When KCl (for K) is measured, the vacancy migration energy is 70 kJ/mol.